Experimental results

Nb2O5 (H, α-monoclinic) by measurement -> unit cell c = 19.47 Å
CsCl (Fm-3m, film, rock-salt, thin layer on alkali halide substrate) by measurement -> unit cell a = 6.94 Å
FePuC2 (tetragonal) by measurement -> unit cell a = 4.952 Å, c = 7.463 Å
Hg0.8Tl0.2Ba2Ca2Cu3O8.33 (P4/mmm) by measurement -> unit cell a = 3.849 Å, c = 15.827 Å
Ca2Mn7Si10O28(OH)2(H2O)5 (triclinic) by measurement -> unit cell a = 8.889 Å, b = 9.247 Å, c = 11.975 Å
Pu2Co17 (P63/mmc, Th2Ni17 type) by measurement -> unit cell a = 8.325 Å, c = 8.104 Å
Li13.33(Ge0.333P0.667O4)4 (powder, γII-Li3PO4 type) by measurement -> unit cell a = 10.65 Å, b = 6.166 Å, c = 5.027 Å
Mn0.928N0.072 (δ (tetragonally distorted γ-Mn), quenched from 1000 C, face-centred tetragonal cell) by measurement -> unit cell a = 3.776 Å, c = 3.686 Å
Zn (P63/mmc, hcp, along a) by measurement -> unit cell a = 2.664 Å
Sn (diamond) by measurement -> unit cell a = 6.489 Å
Ca3(AsO4)2(H2O)10 (rauenthalite) by measurement -> unit cell a = 12.564 Å, b = 12.169 Å, c = 6.195 Å
TiN (fcc, bulk) by measurement -> unit cell a = 4.24 Å